Measured properties

When AuCd (bcc, ordered) is measured, the elastic constant C11 is 90.3 GPa.
When BaF2 is measured, the elastic constant C11 is 90.1 GPa.
When Al (900 K) is measured, the elastic constant C11 is 80.81 GPa.
When LiGaO2 (orthorhombic) is measured, the elastic constant C11 is 140 GPa.
When Cd (hexagonal) is measured, the elastic constant C11 is 121.2 GPa.
When ZnSe (F-43m, zinc blende) is measured, the elastic constant C11 is 85.9 GPa.
Researchers measured Y3Al5O12 (Ia-3d, garnet, Nd-doped) and found that its elastic constant C11 is 333 GPa.
When CdSe is measured, the elastic constant C11 is 74.1 GPa.
Researchers measured Ar (Fm-3m, fcc, 82 K) and found that its elastic constant C11 is 2.33 GPa.
Researchers measured Cu0.99Ge0.01 and found that its elastic constant C11 is 166.6 GPa.
When Ru (P63/mmc, hcp, 298 K) is measured, the elastic constant C11 is 562.6 GPa.
Researchers measured SrTiO3 (Pm-3m, cubic perovskite, 295 K) and found that its elastic constant C11 is 317.6 GPa.